Measured properties

In the laboratory, S (enthalpy of atomisation at 298.15 K, 298.15 K) shows a cohesive energy of 2.9 eV per atom.
According to lab measurements, Fe (sublimation energy) has a cohesive energy of 4.3 eV per atom.
According to lab measurements, Si (sublimation energy) has a cohesive energy of 4.6 eV per atom.
In the laboratory, I2 (enthalpy of atomisation) shows a cohesive energy of 1.1 eV per atom.
In the laboratory, Al (fcc) shows a cohesive energy of 3.4 eV per atom.
In the laboratory, PtS shows a cohesive energy of 4.8 eV per atom.
According to lab measurements, Eu (0 K) has a cohesive energy of 1.8 eV per atom.
According to lab measurements, B (sublimation energy) has a cohesive energy of 5.9 eV per atom.
According to lab measurements, Fe (heat of sublimation to atoms) has a cohesive energy of 4.1 eV per atom.
According to lab measurements, Ni (heat of sublimation at 298 K, 298 K) has a cohesive energy of 4.3 eV per atom.
According to lab measurements, Tl (P63/mmc, hcp) has a cohesive energy of 1.9 eV per atom.
According to lab measurements, Mo (sublimation heat at 300 K, 300 K) has a cohesive energy of 6.8 eV per atom.